Laboratory data

- Fe (α (ferrite)): elastic constant C44 (lab-measured) 116 GPa
- ZnSe (F-43m, zincblende): elastic constant C44 (lab-measured) 39.4 GPa
- PrB6 (200 K): elastic constant C44 (lab-measured) 67 GPa
- AgI (P63mc, wurtzite, 298 K): elastic constant C44 (lab-measured) 3.7 GPa
- C (diamond): elastic constant C44 (lab-measured) 580 GPa
- HIO3 (orthorhombic, 298 K): elastic constant C44 (lab-measured) 18.35 GPa
- U (α, adiabatic, 298 K): elastic constant C44 (lab-measured) 124.44 GPa
- RbCl (Fm-3m, rocksalt, low-temperature limit): elastic constant C44 (lab-measured) 4.7 GPa
- ZnS (cubic, 293 K): elastic constant C44 (lab-measured) 46.1 GPa
- KI (cubic, 298 K): elastic constant C44 (lab-measured) 3.7 GPa
- Gd (P63/mmc, α, hcp, adiabatic, 298 K): elastic constant C44 (lab-measured) 20.7 GPa
- Zn4Si2O7(OH)2(H2O) (hemimorphite, 298 K): elastic constant C44 (lab-measured) 15.9 GPa
- ZnTe (300 K): elastic constant C44 (lab-measured) 31.2 GPa
- BaTiO3 (tetragonal, constant electric field): elastic constant C44 (lab-measured) 54.9 GPa
- TiN (film, cubic single-crystal film): elastic constant C44 (lab-measured) 163 GPa
- Na1.87Mg1.18Si4.94O12 (majorite garnet, 298 K): elastic constant C44 (lab-measured) 114 GPa
- CaO: elastic constant C44 (lab-measured) 83 GPa
- Mg0.75Fe0.36Al1.90O4 (Fd-3m, pleonaste, spinel, 298 K): elastic constant C44 (lab-measured) 143.5 GPa
- Ag0.961Al0.039 (294 K): elastic constant C44 (lab-measured) 46.23 GPa
- RbI (240 K): elastic constant C44 (lab-measured) 2.81 GPa
- Mo (Im-3m, bcc, 300 K): elastic constant C44 (lab-measured) 109 GPa
- Al2O3 (R-3c, α, 300 K): elastic constant C44 (lab-measured) 147.39 GPa
- FeGe2 (293 K): elastic constant C44 (lab-measured) 57 GPa
- V2O3 (273 K): elastic constant C44 (lab-measured) 80 GPa